Values from experiment

| formula | elastic constant C44 [GPa], experimental |
|---|---|
| Mg2SiO4 (forsterite, 1200 K) | 54.7 |